Researchers measured Si (0 K) and found that its band gap is 1.15 eV.
Researchers measured I (bulk crystalline iodine) and found that its band gap is 1.25 eV.
When GaAs (heavily doped p-type, approximate) is measured, the band gap is 1.4 eV.
Researchers measured In0.37Ga0.63As0.89Sb0.11 (approximately lattice-matched to InP) and found that its band gap is 0.67 eV.
When HfS2 (indirect) is measured, the band gap is 2.0 eV.
When Cu3SbSe4 is measured, the band gap is 0.3 eV.
When OsAsS is measured, the band gap is 1.3 eV.
When InAs0.79Sb0.21 (300 K) is measured, the band gap is 0.22 eV.
Researchers measured Si (bulk, approximate) and found that its band gap is 1.1 eV.
Researchers measured Al2O3 (γ, approximate value) and found that its band gap is 7.5 eV.
When MgSiP2 (I-42d, chalcopyrite) is measured, the band gap is 2.03 eV.
Researchers measured ZnAl2S4 (layered hexagonal) and found that its band gap is 4.36 eV.